Reported measurements

compound	unit cell (measured)
Tl(NH4)CdMn(SO4)3 (P213, powder, langbeinite)	a = 10.281 Å
Co3C (orthorhombic)	a = 4.516 Å, b = 5.077 Å, c = 6.727 Å
BaB2O4 (R3c, β)	a = 12.532 Å, c = 12.712 Å
Ca2.3Na1.1K0.1Al6.0Si18.1O48(H2O)15.2 (epistilbite, natural mineral, Berufjord, 0.1% BaO)	a = 9.088 Å, b = 17.756 Å, c = 10.236 Å
Mg6Al2(CO3)(OH)16(H2O)4 (hydrotalcite)	a = 6.15 Å, c = 46.5 Å
CuGaS1.5Se0.5 (I-42d, chalcopyrite)	a = 5.412 Å, c = 10.599 Å
MnSeO4 (α, NiSO4 type)	b = 8.3 Å
Rb2MnCl4 (I4/mmm, powder, K2NiF4 type)	a = 5.051 Å
(NH4)2BaFe(NO2)6	a = 10.5 Å
H6Pb10Al20(PO4)12(SO4)5(OH)40(H2O)11 (R-3m, orpheite)	a = 7.016 Å, c = 16.73 Å
Na0.25La0.75Mg0.25Ti0.75O3 (ceramic, orthorhombic perovskite)	a = 5.524 Å, b = 5.539 Å, c = 7.806 Å
BaPd(OH)4(H2O) (orthorhombic)	a = 5.532 Å, b = 16.072 Å, c = 6.387 Å